Laboratory data

Q: What diffusion coefficient has been measured for GaAs (Ga + 0.1% Zn source, surface concentration 3e18 cm-3, for Zn, 1273 K)?
A: 3e-12 cm²/s.

Task: give the experimental result for K0.0033Na0.9967 (polycrystal, for Na, 273 K).
Answer: diffusion coefficient 1.58e-09 cm²/s

Task: give the experimental result for La0.8Sr0.2MnO3 (tracer diffusion coefficient D*, for O, 1073 K).
Answer: diffusion coefficient 4e-15 cm²/s

Q: What diffusion coefficient has been measured for Ge (trace concentration, for Zn, 1173 K)?
A: 1e-11 cm²/s.

Q: What diffusion coefficient has been measured for Ti0.71V0.29 (polycrystal, β, about 400 wt ppm H, elastic stress reversal ±440 MPa, for H, 360 K)?
A: 9e-07 cm²/s.

Task: give the experimental result for V37.5Zr7.5Ti55 (ternary interdiffusion, main coefficient, Ti as solvent, solvent-fixed frame, for Zr, 1073 K).
Answer: diffusion coefficient 2.3e-11 cm²/s

Q: What diffusion coefficient has been measured for Ti (α, for O, 1223 K)?
A: 2.1e-09 cm²/s.

Q: What diffusion coefficient has been measured for La2Ni0.8Co0.2O4 (K2NiF4 type, tracer self-diffusion, oxygen-hyperstoichiometric (O4+delta), for O, 998 K)?
A: 4e-08 cm²/s.

Task: give the experimental result for WO3 (film, protons, electrochemically prepared film, H content near 0, for H).
Answer: diffusion coefficient 5e-08 cm²/s

Task: give the experimental result for Cr8.8Ni40Co51 (ternary interdiffusion, main coefficient, Co as solvent, solvent-fixed frame, for Ni, 1573 K).
Answer: diffusion coefficient 4.7e-10 cm²/s

Q: What diffusion coefficient has been measured for Fe (Im-3m, α, self-diffusion, for Fe, 1073 K)?
A: 4e-12 cm²/s.

Task: give the experimental result for Ti0.9335Mo0.0332Zr0.0333 (Im-3m, bcc, ternary interdiffusion, main coefficient ZrZr, Ti as solvent, for Zr, 1373 K).
Answer: diffusion coefficient 5.24e-09 cm²/s

Task: give the experimental result for Ag (polycrystal, for Ag, 1041 K).
Answer: diffusion coefficient 2.47e-10 cm²/s

Q: What diffusion coefficient has been measured for Na0.9875K0.0125 (polycrystal, for Na, 323 K)?
A: 3.4e-08 cm²/s.

Q: What diffusion coefficient has been measured for CdS (approximate value, for I, 1273 K)?
A: 5e-12 cm²/s.

Task: give the experimental result for Fe (α, for N, 1073 K).
Answer: diffusion coefficient 7.3e-07 cm²/s

Task: give the experimental result for Si (some tabulated values extrapolated from lower temperatures, for C, 1473 K).
Answer: diffusion coefficient 3.3e-11 cm²/s

Q: What diffusion coefficient has been measured for La0.9MnO3 (tracer diffusion coefficient D*, for O, 1170 K)?
A: 1.2e-13 cm²/s.

Q: What diffusion coefficient has been measured for La0.9Sr0.1MnO3 (tracer diffusion coefficient D*, for O, 1273 K)?
A: 4.78e-12 cm²/s.